As measured, NiS (P63/mmc, B8 (NiAs type)) is found to have a unit cell of a = 3.428 Å, c = 5.34 Å. As measured, Mn2Hg5 is found to have a unit cell of a = 9.758 Å, c = 2.998 Å. Ca5(VO4)3OH (apatite) was studied experimentally, and its unit cell equals a = 9.818 Å, c = 6.981 Å. ErH0.035 (300 K) was studied experimentally, and its unit cell equals a = 3.564 Å, c = 5.596 Å. As measured, GaSb is found to have a unit cell of a = 6.097 Å. ZnIn2S4 (In2ZnS4 type, rhombohedral (hR7)) was studied experimentally, and its unit cell equals a = 3.85 Å, c = 37.1 Å. NbN (P63/mmc, δ', anti-NiAs type, nominal formula, NbNx) was studied experimentally, and its unit cell equals a = 2.968 Å, c = 5.535 Å. BePd (Pm-3m, CsCl type) was studied experimentally, and its unit cell equals a = 2.813 Å. As measured, Eu2PI (R-3m, anti-NaFeO2 type) is found to have a unit cell of a = 4.445 Å, c = 23.126 Å. As measured, Al2O3 (eta, cubic spinel) is found to have a unit cell of a = 7.9 Å. As measured, Mg5(CO3)4(OH)2(H2O)4 (hydromagnesite) is found to have a unit cell of a = 18.54 Å, c = 8.42 Å. As measured, Nd2PdO4 (I4/mmm, powder) is found to have a unit cell of a = 4.002 Å, c = 12.44 Å. As measured, Sm0.04Ta0.12W0.88O3 (orthorhombic perovskite) is found to have a unit cell of a = 5.304 Å, b = 5.37 Å, c = 3.774 Å. As measured, Sr2RuO4 (I4/mmm, K2NiF4 type) is found to have a unit cell of a = 3.869 Å, c = 12.764 Å. As measured, Zr0.1Rh0.9 (Rh solid solution, quenched from 1000 C) is found to have a unit cell of a = 3.835 Å. Sr1.98Al1.6Eu0.02Si1.4O6.6N0.4 (tetragonal) was studied experimentally, and its unit cell equals a = 7.816 Å, c = 5.26 Å. CaTeO3(H2O) (P21cn setting) was studied experimentally, and its unit cell equals a = 14.785 Å, b = 6.792 Å, c = 8.063 Å. ThCa(CO3)2F2(H2O)3 (P-62c, thorbastnäsite) was studied experimentally, and its unit cell equals a = 6.99 Å, c = 9.71 Å. EuCO3 (orthorhombic) was studied experimentally, and its unit cell equals a = 8.45 Å, b = 6.05 Å, c = 5.1 Å. ThGe (Fm-3m, NaCl type) was studied experimentally, and its unit cell equals a = 6.033 Å. As measured, ZnO (Fm-3m, NaCl type) is found to have a unit cell of a = 4.28 Å. As measured, AuAl2 is found to have a unit cell of a = 6 Å. As measured, MnSO4(H2O) (kieserite type) is found to have a unit cell of c = 7.764 Å. As measured, FeOOH (goethite) is found to have a unit cell of c = 4.64 Å. As measured, As2Te3 (monoclinic) is found to have a unit cell of a = 14.357 Å, b = 4.02 Å, c = 9.899 Å. Cu2Cl(OH)3 (atacamite) was studied experimentally, and its unit cell equals a = 6.84 Å, b = 9.13 Å, c = 6.01 Å. As measured, Tl3PbBr5 (orthorhombic) is found to have a unit cell of a = 15.395 Å, b = 9.055 Å, c = 8.544 Å. MoN (Fm-3m, film, B1, average of high-Tc sputtered films) was studied experimentally, and its unit cell equals a = 4.22 Å. As measured, Be (hcp) is found to have a unit cell of a = 2.27 Å, c = 3.59 Å. As measured, Cu2CdGeSe4 (I-42m, stannite, 300 K) is found to have a unit cell of c = 10.988 Å. As measured, Na2HgO2 is found to have a unit cell of a = 3.42 Å. As measured, Mg3AlN3 (hexagonal) is found to have a unit cell of a = 3.368 Å, c = 25.5 Å.